Experimental results

YAlO3 (along a) | experimental | refractive index 1.926